Experimental results

Experiments find that Sb2Te3 (rhombohedral) has a melting point of 892 K.

Experiment gives ScBr3 a melting point of 1242 K.

Experiment gives Nd2Te3 (I-43d, Th3P4-defect structure) a melting point of 1893 K.

Experiments find that Ag2S (cubic) has a melting point of 1098 K.

Experiments find that Mg (approximate) has a melting point of 923 K.

Experiment gives WSi2 a melting point of 2440 K.

Experiment gives In (triple point) a melting point of 429.78 K.

Experiments find that W2C has a melting point of 3130 K.

Experiments find that Cd (hcp) has a melting point of 593.9 K.

Experiments find that Kr (solid, triple point) has a melting point of 115.95 K.

Experiments find that Ca3MgSi2O8 (monoclinic, incongruent) has a melting point of 1845 K.

Experiments find that In2Te3 (defect zincblende) has a melting point of 940 K.